Reported measurements

| formula | standard entropy [J/(mol K)], lab-measured |
|---|---|
| MgAl2O4 (spinel, 298 K) | 84.535 |
| AgCl (298 K) | 96.07 |
| Na (298 K) | 51.34 |
| W2C (β) | 81.6 |
| C (diamond, 298 K) | 2.4405 |
| Sn (gray, 298 K) | 44.8 |
| MgCO3 (298.15 K) | 65.854 |
| VC (298 K) | 28.298 |
| TeI4 (298.15 K) | 226 |
| Mg2SiO4 (Fd-3m, ringwoodite, 298 K) | 82.7 |
| Na2Fe2O4 (298 K) | 176.56 |
| PdS (298 K) | 46 |
| CaS (Fm-3m, B1, 298 K) | 56.6 |
| GeBi2Te4 (298 K) | 354.2 |
| LiAlH4 | 79 |
| Sr2TiO4 (298 K) | 163.72 |
| TiCl3 (trigonal, 298 K) | 139.7 |
| Na2CO3(H2O)10 (298 K) | 542.2 |
| K4Fe(CN)6 (298 K) | 419 |
| K2CrO4 (298 K) | 200.1 |
| SiP (298 K) | 32.6 |
| Fe3O4 (magnetite, 298 K) | 146.44 |
| CaO (cubic) | 40 |
| Cu2O | 93.14 |
| EuSe (Fm-3m, rock-salt, 298 K) | 106.3 |
| BeO (P63mc, wurtzite, 298 K) | 14.1 |
| PbO (red, 298 K) | 66.32 |
| Cd (γ) | 52 |
| BiCl (298 K) | 94.5 |
| Na2Ti2O5 (298 K) | 173.6 |
| CsBO2 (298 K) | 104.4 |
| PbCl2 (298.15 K) | 136 |